Ca1.5Si3O6(OH)3(H2O)1.5 (okenite) by measurement -> density 2.3 g/cm³
Nd3I(SiS4)2 (calculated from the X-ray cell) by measurement -> density 4.405 g/cm³